{"formula": "AlPO4 (288 to 298 K)", "source": "experimental", "density [g/cm³]": 2.59}
{"formula": "Yb2O3", "source": "experimental", "density [g/cm³]": 9.17}
{"formula": "Tb2O3 (cubic)", "source": "experimental", "density [g/cm³]": 7.81}
{"formula": "Gd2(SO4)3", "source": "experimental", "density [g/cm³]": 4.1}
{"formula": "BeAlSiO4OH (euclase)", "source": "experimental", "density [g/cm³]": 3.12}
{"formula": "FeP4 (P21/c, monoclinic, 298 K)", "source": "experimental", "density [g/cm³]": 4.13}
{"formula": "InSb", "source": "experimental", "density [g/cm³]": 5.82}
{"formula": "In2S", "source": "experimental", "density [g/cm³]": 5.9}
{"formula": "CaAl2Si6O16(H2O)4 (Pc, yugawaralite)", "source": "experimental", "density [g/cm³]": 2.19}
{"formula": "BaCu2Fe16O27 (W-type, X-ray density)", "source": "experimental", "density [g/cm³]": 5.36}
{"formula": "Ag3AsS3 (R3c, proustite)", "source": "experimental", "density [g/cm³]": 5.62}
{"formula": "SiO2 (amorphous, quartz glass fibre, 298 K)", "source": "experimental", "density [g/cm³]": 2.2}
{"formula": "NaBO2(H2O)2 (printed as specific gravity)", "source": "experimental", "density [g/cm³]": 1.909}
{"formula": "Y3Fe5O12 (microwave ferrite substrate)", "source": "experimental", "density [g/cm³]": 5.1}
{"formula": "Rb", "source": "experimental", "density [g/cm³]": 1.59}
{"formula": "Li0.503Al0.497 (Fd-3m, B32 (NaTl type))", "source": "experimental", "density [g/cm³]": 1.708}